## NaBr (Na 1s, for Na)
Experimental results
core-level binding energy: 1071.5 eV

## CuFeS2 (chalcopyrite, S 2p, porphyry-type ore mineral, for S)
Experimental results
core-level binding energy: 162.7 eV

## C3N4 (graphitic (g-C3N4), 1s, sp2 N in C-N=C, for N)
Experimental results
core-level binding energy: 398.6 eV

## K3Mn(CN)6 (2p1/2, for Mn)
Experimental results
core-level binding energy: 653 eV

## CaO (1s, C 1s set at 284.9 eV, for O)
Experimental results
core-level binding energy: 529.8 eV

## K2Pt(CN)4Br0.30(H2O)3.2 (4f5/2, Pt2+ component, for Pt, 153 K)
Experimental results
core-level binding energy: 76.07 eV

## Tl (4f7/2, for Tl)
Experimental results
core-level binding energy: 118 eV

## Mg3V2O8 (powder, orthorhombic, 1s, for Mg)
Experimental results
core-level binding energy: 1303.9 eV

## Pb2P2S6 (2p1/2, C 1s at 285.0 eV, for S)
Experimental results
core-level binding energy: 163 eV

## Co (L2, for Co)
Experimental results
core-level binding energy: 794 eV

## Zn (Zn 3s, C 1s reference 285 eV, for Zn)
Experimental results
core-level binding energy: 139.6 eV

## In2O3 (film, cubic, 3d3/2, for In)
Experimental results
core-level binding energy: 452 eV

## Hf (5p1/2, for Hf)
Experimental results
core-level binding energy: 38 eV

## KSbF6 (3d5/2, for Sb)
Experimental results
core-level binding energy: 532.7 eV

## LiBF4 (F 1s, for F)
Experimental results
core-level binding energy: 688.2 eV

## Al2Si2O5(OH)4 (kaolinite, 2p, for Al)
Experimental results
core-level binding energy: 74.8 eV

## MoO2 (Mo 3d5/2, for Mo)
Experimental results
core-level binding energy: 229.4 eV

## Cu2O (3p3/2, C1s at 285.0 eV, for Cu)
Experimental results
core-level binding energy: 75.2 eV

## Co (3s, for Co)
Experimental results
core-level binding energy: 100.9 eV

## TiO2 (Ti 2p3/2, under alkyl phosphate monolayer, aliphatic C 1s at 285.0 eV, for Ti)
Experimental results
core-level binding energy: 458.6 eV

## K3Fe(CN)6 (2p1/2, for Fe)
Experimental results
core-level binding energy: 723 eV

## V2O5 (1s, C 1s = 285.0 eV reference, for O)
Experimental results
core-level binding energy: 530.6 eV

## NbN (1s, for N)
Experimental results
core-level binding energy: 397.6 eV

## Te (film, 3d5/2, 200 nm film, relative to Fermi level, for Te)
Experimental results
core-level binding energy: 573.1 eV